Values from experiment

Experiment gives Ti2Co (Fd-3m, E9_3) a unit cell of a = 11.3 Å.
Experiment gives KGaP2O7 (NaFeP2O7 (I) type) a unit cell of a = 7.311 Å, b = 9.816 Å, c = 8.131 Å.